Values from experiment

formula	unit cell (experimental)
OsAsS (arsenopyrite type, 298 K)	c = 6.006 Å
Cr5Si3 (tetragonal)	a = 9.16 Å, c = 4.64 Å
Nd2(SO4)3(H2O)8	a = 13.71 Å, b = 6.84 Å, c = 18.44 Å
BaCu3(OH)2(VO4)2 (vésignéite)	a = 10.27 Å, b = 5.911 Å, c = 7.711 Å